Measured properties

[measured] Yb6Fe23 (Fm-3m, Th6Mn23 type, f2 site, for Fe, 4.2 K): hyperfine field = 249 kOe